Reported measurements

formula	refractive index (measured)
TiO2 (P42/mnm, at 589 nm, rutile, mean refractive index over directions)	2.76